Measured properties

Q: What thermal conductivity has been measured for KGd(WO4)2 (Yb-doped, along c, 373 K)?
A: 3.4 W/(m K).

Q: What thermal conductivity has been measured for Zr0.5Hf0.5Ni0.8Pd0.2Sn0.99Sb0.01 (F-43m, half-Heusler, n-type, total, 298 K)?
A: 4.5 W/(m K).